Laboratory data

Task: give the experimental result for ZnSe (Fm-3m, NaCl, to Cmcm, on pressure increase, 298 K).
Answer: transition pressure 30 GPa

Task: give the experimental result for CuGeO3 (orthorhombic (I), to monoclinic, solid NaCl medium).
Answer: transition pressure 8 GPa